Experiment gives SiC (4H, Z1/2 centre, n-type 50 um epilayer, for C vacancy) a defect level below the conduction band of 0.67 eV.
Experiment gives Si (electron-irradiated n-type, for divacancy) a defect level below the conduction band of 0.39 eV.
Experiments find that Si0.95Ge0.05 (radiation-induced, n-type Sb-doped, for vacancy-oxygen pair (A centre)) has a defect level below the conduction band of 0.158 eV.
Experiment gives Si (acceptor, irradiated n-type pulled silicon, for oxygen-vacancy pair) a defect level below the conduction band of 0.17 eV.
Experiments find that Si (donor, for As) has a defect level below the conduction band of 0.053 eV.
Experiment gives GaAs (deep electron trap, for EL2 defect (As antisite related)) a defect level below the conduction band of 0.76 eV.
Experiment gives Si (donor, interstitial, for Ti, 298 K) a defect level below the conduction band of 0.27 eV.
Experiments find that TiO2 (donor, triply ionised interstitial, approximate, for Ti interstitial) has a defect level below the conduction band of 1.5 eV.
Experiment gives GaN (carbon-related deep level, for C) a defect level below the conduction band of 2.05 eV.
Experiment gives GaP (isoelectronic electron trap, for Cd-O nearest-neighbour pair) a defect level below the conduction band of 0.4 eV.
Experiments find that CdSnP2 (acceptor, ground state of copper-related complex centre, from emission band maximum, for Cu, 80 K) has a defect level below the conduction band of 1.07 eV.
Experiment gives Ge (donor, proton-implanted, for H) a defect level below the conduction band of 0.11 eV.
Experiment gives GaN (film, C interstitial, tentative assignment, MBE-grown, for C) a defect level below the conduction band of 1.35 eV.
Experiment gives Si (for Mn4 cluster) a defect level below the conduction band of 0.53 eV.
Experiment gives GaN (donor, activation energy, for Si) a defect level below the conduction band of 0.02 eV.
Experiments find that ZnO (acceptor, 0/- transition, for Cu) has a defect level below the conduction band of 0.2 eV.
Experiments find that Ge (donor, for O) has a defect level below the conduction band of 0.1 eV.
Experiments find that FeSi2 (Cmce, film, β, acceptor, polycrystalline on Si(100), ion beam synthesis, for Si vacancy, 77 K) has a defect level below the conduction band of 0.895 eV.
Experiment gives Si (for MnB complex) a defect level below the conduction band of 0.54 eV.
Experiment gives Si (enthalpy from electron thermal emission, for Au) a defect level below the conduction band of 0.555 eV.
Experiments find that Al0.3Ga0.7As (DX center, donor, uncertainty 0.05 eV, for Si) has a defect level below the conduction band of 0.1 eV.
Experiments find that Si (E150 level, for Ti) has a defect level below the conduction band of 0.27 eV.
Experiment gives CdTe (donor, Te_Cd+, Te on Cd site, for Te antisite) a defect level below the conduction band of 0.75 eV.
Experiment gives C (diamond, donor, A-aggregate, type Ia, for nearest-neighbour substitutional N pair) a defect level below the conduction band of 4 eV.
Experiment gives ZnO (film, donor, sputtered polycrystalline film, for Al) a defect level below the conduction band of 0.08 eV.
Experiments find that Si (for FeB pair) has a defect level below the conduction band of 0.26 eV.
Experiments find that Si (for Mn) has a defect level below the conduction band of 0.41 eV.
Experiment gives SiC (6H, R center, for silicon vacancy complex) a defect level below the conduction band of 1.27 eV.
Experiments find that Si (donor (0/+), DLTS activation energy, for TiH complex (H at bond centre)) has a defect level below the conduction band of 0.34 eV.
Experiments find that SiC (P63mc, film, 4H, double acceptor (2-/-), Z1/2, n-type epilayer, for C vacancy) has a defect level below the conduction band of 0.7 eV.
Experiments find that Si (electron or gamma irradiated, n-type, for divacancy) has a defect level below the conduction band of 0.4 eV.
Experiment gives GaN (deep trap associated with Si, not the shallow donor, for Si) a defect level below the conduction band of 0.4 eV.